| compound | Curie temperature [K], experimental |
|---|---|
| Ga0.948Mn0.052As (film, as-grown, 30 nm thick) | 71 |
| Y3Fe5O12 (ferrimagnet) | 560 |